Experimental results

In the laboratory, PbCO3 (cerussite) shows a static permittivity of 18.6.
According to lab measurements, Pb1.5Nb2O6.5 (ceramic, microwave frequency) has a static permittivity of 259.
In the laboratory, MgO (substrate) shows a static permittivity of 9.41.
According to lab measurements, SiO2 (amorphous, vitreous silica, at 1 MHz, 293 K) has a static permittivity of 3.8.
According to lab measurements, AlSb (at microwave frequency) has a static permittivity of 10.9.
In the laboratory, La2Ti2O7 (ceramic, perovskite layer, textured, free permittivity, approximate, 298 K) shows a static permittivity of 46.
In the laboratory, Pb0.93La0.07(Zr0.65Ti0.35)0.9825O3 (ceramic) shows a static permittivity of 1900.
According to lab measurements, AlSb has a static permittivity of 11.6.